In the laboratory, Hg0.89Cd0.11Te (77 K) shows a gap (negative if inverted) of -50 meV.
According to lab measurements, HgTe (Γ6-Γ8 separation, 77 K) has a gap (negative if inverted) of -261 meV.